formula	density (measured) [g/cm³]
Ba(Fe0.5Ta0.5)O3 (perovskite-type)	7.556
Mg6Si4O10(OH)8 (chrysotile)	2.51
VI2 (β)	5.25
K3ReO2(CN)4 (monoclinic, 298 K)	2.7